Values from experiment

## HgO (at 589 nm, least principal value)
Experimental results
refractive index: 2.4

## GaP (at 1153 nm)
Experimental results
refractive index: 3.1

## LiKSO4 (at 589 nm, hexagonal, along c)
Experimental results
refractive index: 1.5

## HFe3Al2(PO4)4F(H2O)18 (at 589 nm, mcauslanite, greatest principal value)
Experimental results
refractive index: 1.5

## CsLa(SO4)2(H2O)4 (P21/c, at 435 nm, least principal value)
Experimental results
refractive index: 1.5

## Na4Ca(SiO3)3 (at 589 nm)
Experimental results
refractive index: 1.6

## KNO3 (at 589 nm, nitre, least principal value)
Experimental results
refractive index: 1.3

## Te (at 4000 nm, along c)
Experimental results
refractive index: 6.3

## CaNi(CN)4(H2O)5 (at 546 nm, orthorhombic, middle principal value)
Experimental results
refractive index: 1.6

## Na2B4O7(H2O)10 (at 656 nm, borax, least principal value)
Experimental results
refractive index: 1.4

## HCa2Fe2(SiO3)5 (at 589 nm, greatest principal value)
Experimental results
refractive index: 1.8

## Ca4Al2O6(ClO3)2(H2O)10 (at 589 nm, along c)
Experimental results
refractive index: 1.5

## CuSiF6(H2O)6 (at 589 nm, along c)
Experimental results
refractive index: 1.4

## MgFeSi2O6 (at 589 nm, middle principal value)
Experimental results
refractive index: 1.7

## Sr (film, at 578 nm, evaporated)
Experimental results
refractive index: 0.61

## LiNbO3 (in the basal plane)
Experimental results
refractive index: 2.2